Values from experiment

formula, source, plasma energy [eV]
"Ag (approximate, Drude plasma energy)", lab-measured, 9
Cu, lab-measured, 9.8
Rh (from infrared Drude fit), lab-measured, 4.2
"RhSi (unscreened, free-carrier (Drude) response)", lab-measured, 1.4
Rh (from infrared Drude fit), lab-measured, 5.2
Al (free-electron part only), lab-measured, 13
"YBa2Cu3O7 (Cu-O chain (1-D) carriers only, along b)", lab-measured, 2.4